Measured properties

- Al2O3 (in the basal plane, 0 to 273 K): linear thermal expansion coefficient (experimental) 1.65 10⁻⁶/K
- MgF2 (polycrystal, 500 K): linear thermal expansion coefficient (experimental) 13.3 10⁻⁶/K